Laboratory data

According to lab measurements, Cu4SnS4 (congruent, approximate) has a melting point of 833 °C.
According to lab measurements, CeO2 (Fm-3m, cerianite) has a melting point of 2400 °C.
According to lab measurements, Cs (Im-3m, bcc) has a melting point of 29.7 °C.
According to lab measurements, Na2SO4(H2O)10 (incongruent) has a melting point of 32.4 °C.